Experimental results

## Hg0.8Cr0.2Ba2CaCu2O6.1 (1212)
Measured results
unit cell: a = 3.88 Å, c = 12.49 Å

## Pb5Sb4S11 (β, orthorhombic, axis setting with c near 402 pm, b > a)
Measured results
unit cell: a = 21.29 Å, b = 23.53 Å, c = 4.02 Å

## ZrSiO4 (I41/amd, zircon, natural)
Measured results
unit cell: a = 6.6 Å, c = 5.98 Å

## BaFeO2.925 (12H layered hexagonal)
Measured results
unit cell: a = 5.69 Å, c = 27.97 Å

## EuBaSrCu3O7
Measured results
unit cell: a = 3.85 Å, c = 11.59 Å

## TiO2 (TiO2-II (columbite))
Measured results
unit cell: a = 4.52 Å, b = 5.5 Å, c = 4.94 Å

## Li5La3Nb2O12 (I213, garnet)
Measured results
unit cell: a = 12.8 Å

## Si3N4 (β)
Measured results
unit cell: a = 7.61 Å, c = 2.91 Å

## Be(BH4)2(NH3)4 (orthorhombic)
Measured results
unit cell: a = 7.07 Å, b = 12.4 Å, c = 10 Å

## Ca10(CrO4)7 (R3c, hexagonal cell)
Measured results
unit cell: a = 10.78 Å, c = 38.12 Å

## CaCe2(CO3)3F2 (parisite)
Measured results
unit cell: a = 7.17 Å, c = 84.78 Å

## CaBi(CO3)OF (P4/nmm, kettnerite)
Measured results
unit cell: a = 3.79 Å, c = 13.59 Å

## ThCa(PO4)2(H2O)2 (P6222, grayite)
Measured results
unit cell: a = 6.96 Å, c = 6.4 Å

## Na2Zn2TeO6 (orthorhombic supercell, supercell indexing of weak extra reflections)
Measured results
unit cell: a = 5.27 Å, b = 9.14 Å, c = 11.29 Å

## TiAl (P4/mmm, L10)
Measured results
unit cell: a = 4 Å, c = 4.08 Å

## MnFeF5(H2O)2 (inverse weberite, 300 K)
Measured results
unit cell: a = 7.56 Å, b = 10.9 Å, c = 6.73 Å